KNbO3 (orthorhombic, mean linear, averaged over directions, 293 to 473 K) was studied experimentally, and its linear thermal expansion coefficient equals 5 10⁻⁶/K.